Experimental results

KCoF3 (perovskite, for Co) was studied experimentally, and its ordered moment equals 3.3 μB.
UP0.60Se0.40 (for U, 4.2 K) was studied experimentally, and its ordered moment equals 1.2 μB.
TbRu2Ge2 (for Tb) was studied experimentally, and its ordered moment equals 9.1 μB.
HoRh4B4 (tetragonal, approximate, for Ho) was studied experimentally, and its ordered moment equals 8.7 μB.
CrMnAs (P4/nmm, Cu2Sb type, M(I) site, mainly Cr, for Cr) was studied experimentally, and its ordered moment equals 0.41 μB.
As measured, Er3Cu4Si4 (powder, Er(2d) site, for Er, 0.34 K) is found to have an ordered moment of 8.7 μB.
ErAl (orthorhombic, for Er) was studied experimentally, and its ordered moment equals 8.4 μB.
La2NiMnO6 (ceramic, double perovskite, for Ni) was studied experimentally, and its ordered moment equals 1.9 μB.
As measured, CoO (NaCl structure, for Co) is found to have an ordered moment of 3.6 μB.
Ce3Co11B4 (P6/mmm, 6i site, for Co, 20 K) was studied experimentally, and its ordered moment equals 0.4 μB.
Ni2MnGa (for Mn, 100 K) was studied experimentally, and its ordered moment equals 2.8 μB.
Mn3B4 (Immm, orthorhombic, Mn I site, for Mn, 4.2 K) was studied experimentally, and its ordered moment equals 2.9 μB.
FeCo (Pm-3m, for Fe) was studied experimentally, and its ordered moment equals 2.9 μB.
Lu2Fe14B (Fe3 site (8j1), for Fe, 77 K) was studied experimentally, and its ordered moment equals 2.9 μB.
As measured, BiCoO3 (P4mm, powder, tetragonal perovskite, for Co, 300 K) is found to have an ordered moment of 2.9 μB.